Experimental results

BaFe12O19 (M-type hexaferrite, theoretical density) was studied experimentally, and its density equals 5.28 g/cm³. As measured, Ce0.5Tb1.5PbSi2S8 (trigonal, calculated from X-ray cell) is found to have a density of 4.582 g/cm³. As measured, CoFe2O4 (Fd-3m, ceramic, spinel, theoretical density from X-rays) is found to have a density of 5.287 g/cm³. Al9Co2 (P21/c, monoclinic) was studied experimentally, and its density equals 3.67 g/cm³. Np (P4212, β, tetragonal, 586 K) was studied experimentally, and its density equals 19.36 g/cm³. BaMg0.5Os0.5O3 (perovskite, from unit-cell volume) was studied experimentally, and its density equals 7.366 g/cm³. As measured, K20Ga6Sb12.66 (hexagonal, X-ray density) is found to have a density of 3.05 g/cm³. As measured, Pb16Sb18S43 (playfairite, calculated from X-ray cell) is found to have a density of 5.72 g/cm³. Na0.12K1.55Mg0.67Al10.33O17 (β''-Al2O3) was studied experimentally, and its density equals 3.411 g/cm³. Sr2FeGe2OS6 (tetragonal, 100 K) was studied experimentally, and its density equals 3.561 g/cm³. As measured, Li2O2 (given as specific gravity) is found to have a density of 2.36 g/cm³. Au (from specific gravity, average value) was studied experimentally, and its density equals 19.3 g/cm³. As measured, Pb3(CO3)2(OH)2 (hydrocerussite, measured specific gravity) is found to have a density of 6.8 g/cm³. As measured, ThO2 (Fm-3m, fluorite) is found to have a density of 10.05 g/cm³. Na3Hg2 (Na3Hg2 type, X-ray density from lattice parameters) was studied experimentally, and its density equals 5.66 g/cm³. KAlSi3O8 (potash feldspar) was studied experimentally, and its density equals 2.56 g/cm³. As measured, Ti5Si3 (P63/mcm, hexagonal) is found to have a density of 4.3 g/cm³. V3B2 (tetragonal, theoretical density) was studied experimentally, and its density equals 5.75 g/cm³. As measured, YBa2Cu3O7 (orthorhombic) is found to have a density of 6.27 g/cm³. As measured, CoBr2(H2O)6 is found to have a density of 2.5 g/cm³. W (cubic, 293 K) was studied experimentally, and its density equals 19.35 g/cm³. As measured, BN (hexagonal, graphite-type) is found to have a density of 2.27 g/cm³. As measured, KGaGe1.37Sn0.63Se6 (monoclinic, calculated from the X-ray cell) is found to have a density of 4.413 g/cm³. Cs (bcc, 298 K) was studied experimentally, and its density equals 1.87 g/cm³. CuSO4(H2O)5 was studied experimentally, and its density equals 2.27 g/cm³. As measured, YbB6 (cubic, theoretical (X-ray) density) is found to have a density of 5.55 g/cm³. Li4SiO4 (orthorhombic) was studied experimentally, and its density equals 2.33 g/cm³. Pb (293 K) was studied experimentally, and its density equals 11.34 g/cm³. As measured, Rh5Ge3 is found to have a density of 10.7 g/cm³. Mo (fibre or wire) was studied experimentally, and its density equals 10.2 g/cm³. As measured, AgInSe2 (I-42d, chalcopyrite) is found to have a density of 5.8 g/cm³. As measured, LiOH (P4/nmm) is found to have a density of 1.4 g/cm³.